Values from experiment

When Lu2Si2O7 (powder, type C (monoclinic)) is measured, the density is 6.1 g/cm³. Researchers measured TiC and found that its density is 4.99 g/cm³. Researchers measured MgSiO3 (enstatite (monoclinic)) and found that its density is 3.19 g/cm³. Researchers measured Cu3SbS4 (famatinite, given as specific gravity) and found that its density is 4.52 g/cm³. When Yb (cubic, low-temperature form) is measured, the density is 6.9654 g/cm³. When PuP (fcc) is measured, the density is 9.85 g/cm³. When Ag3AsS3 (proustite, given as specific gravity) is measured, the density is 5.55 g/cm³. Researchers measured LiIn (293 K) and found that its density is 5.158 g/cm³. When Mg6Al2(OH)16CO3(H2O)4 (hydrotalcite) is measured, the density is 2.06 g/cm³. Researchers measured XeO3 (orthorhombic, 298 K) and found that its density is 4.55 g/cm³. When Mo (specific gravity at 60/60 F) is measured, the density is 10.2 g/cm³. When CaB6 is measured, the density is 2.45 g/cm³. When SnS (Pnma, orthorhombic) is measured, the density is 5.08 g/cm³. When RhBr3 (C2/m) is measured, the density is 5.56 g/cm³. Researchers measured ZnO (zincite, specific gravity) and found that its density is 5.7 g/cm³. Researchers measured BaCe(CO3)2F (huanghoite) and found that its density is 4.6 g/cm³. Researchers measured OsO2 and found that its density is 11.37 g/cm³. When GdN (Fm-3m, NaCl type) is measured, the density is 9.105 g/cm³. Researchers measured USi2 (α (θ), tetragonal) and found that its density is 8.98 g/cm³. When Eu (Im-3m, bcc, 293 K) is measured, the density is 5.25 g/cm³. When GeSe (orthorhombic) is measured, the density is 5.56 g/cm³. When Na4Cu8Ge3S12(H2O)2 (cubic) is measured, the density is 2.944 g/cm³. Researchers measured AsS (α (realgar), specific gravity 19/19 °C, 292 K) and found that its density is 3.506 g/cm³. When RhBi4 (α) is measured, the density is 11 g/cm³.